Experimental results

## Co (high-temperature term of two-exponential fit, for Co, 923 to 1743 K)
Experimental results
diffusion prefactor D0: 40400 cm²/s

## Zr0.84Ca0.16O1.84 (Fm-3m, fluorite, for Ca, 1973 to 2423 K)
Experimental results
diffusion prefactor D0: 0.44 cm²/s

## Zn (self-diffusion, for Zn)
Experimental results
diffusion prefactor D0: 0.15 cm²/s

## Au0.525Cd0.475 (Pm-3m, B2, for Cd, 623 to 873 K)
Experimental results
diffusion prefactor D0: 1.36 cm²/s

## InAs (for As, 1013 to 1173 K)
Experimental results
diffusion prefactor D0: 3e+07 cm²/s

## Al0.371Zn0.629 (for Zn, 633 to 678 K)
Experimental results
diffusion prefactor D0: 0.012 cm²/s

## Pu0.6Zr0.4 (polycrystal, for Pu, 913 to 1113 K)
Experimental results
diffusion prefactor D0: 0.04 cm²/s

## Ti (α, chemical diffusion, for N, 1173 to 1843 K)
Experimental results
diffusion prefactor D0: 0.012 cm²/s